Values from experiment

Experiment gives Cu0.89Al0.11 (solid solution) a shear modulus of 46.8 GPa.
Experiment gives Cs a shear modulus of 0.647 GPa.